Reported measurements

- Mo(PO3)4 (powder, 273 K): density (lab-measured) 3.3 g/cm³
- Ti (polycrystal, metal wire): density (lab-measured) 4.5 g/cm³
- K2CuF4 (tetragonal, X-ray density, 298 K): density (lab-measured) 3.3 g/cm³
- Fe5Si3 (P63/mcm, Mn5Si3 type): density (lab-measured) 6.5 g/cm³
- Sr(Cd0.33Nb0.67)O3 (perovskite-type): density (lab-measured) 5.7 g/cm³
- Ta5Si3 (I4/mcm, β, D8m): density (lab-measured) 13 g/cm³
- Mg2Si (approximate value, 293 K): density (lab-measured) 2 g/cm³
- FeP (orthorhombic): density (lab-measured) 6.1 g/cm³
- ScN: density (lab-measured) 4.3 g/cm³
- As (R-3m, rhombohedral): density (lab-measured) 5.7 g/cm³
- SiO2 (C2/c, coesite, 298 K): density (lab-measured) 2.9 g/cm³
- Mg (99.8% purity, 293 K): density (lab-measured) 1.7 g/cm³
- Na (at STP): density (lab-measured) 0.97 g/cm³
- MgSiO3 (powder, tetragonal garnet): density (lab-measured) 3.6 g/cm³
- FeTe2 (Pnnm, frohbergite, calculated from X-ray cell): density (lab-measured) 8.1 g/cm³
- Al2O3 (ceramic, hot pressed, essentially pure tool ceramic): density (lab-measured) 4 g/cm³